Nb (295 K) | experimental | resistivity 14 μΩ cm
Cs (given as conductivity, 298 K) | experimental | resistivity 20 μΩ cm
Pr (300 K) | experimental | resistivity 69 μΩ cm
Pt (annealed) | experimental | resistivity 9.8 μΩ cm
Cu0.854Zn0.146 (composition converted from weight percent) | experimental | resistivity 4.7 μΩ cm
La0.7Sr0.3MnO3 (film, pseudocubic perovskite, 200 nm PLD film on Si(100), (100)-textured, 298 K) | experimental | resistivity 640 μΩ cm
Ce (293 K) | experimental | resistivity 81 μΩ cm
Cu0.938Pd0.062 (solid solution) | experimental | resistivity 7.1 μΩ cm
W (bulk) | experimental | resistivity 5.7 μΩ cm
Au (400 K) | experimental | resistivity 3.1 μΩ cm
C16Br2 (conductivity, in the basal plane, 298 K) | experimental | resistivity 5 μΩ cm
Ta (Im-3m, bcc, 90 K) | experimental | resistivity 3.5 μΩ cm
Pt0.899Ir0.101 (nominal composition, converted from wt%) | experimental | resistivity 25 μΩ cm
TiN (Fm-3m, rock-salt) | experimental | resistivity 14 μΩ cm
Al (annealed, 298 K) | experimental | resistivity 2.8 μΩ cm
Er (polycrystal, residual resistivity subtracted, 200 K) | experimental | resistivity 63 μΩ cm
La (P63/mmc, α-La type, 298 K) | experimental | resistivity 62 μΩ cm
TaN (298 K) | experimental | resistivity 135 μΩ cm
Sb (ideal, residual resistivity subtracted, 250 K) | experimental | resistivity 34 μΩ cm
Li (426.45 K) | experimental | resistivity 15 μΩ cm
Al (fcc, 293 K) | experimental | resistivity 2.8 μΩ cm
Ho (hexagonal, in the basal plane, 298 K) | experimental | resistivity 91 μΩ cm
CoSi2 (film, buried layer in Si, ion-beam synthesised, 330 K) | experimental | resistivity 16 μΩ cm
YB6 (polycrystal, zone-melted, 298 K) | experimental | resistivity 40 μΩ cm